Laboratory data

formula & method & quadrupole splitting [mm/s] \\
\hline
FeSi2 (α, second of two fitted doublets, for Fe) & experiment & 0.73 \\
HoRhSn (P-62m, Fe2P type, total splitting eqQ/2, for Sn, 295 K) & experiment & 0.68 \\